Reported measurements

Researchers measured GaP (F-43m, zincblende) and found that its melting point is 1467 °C.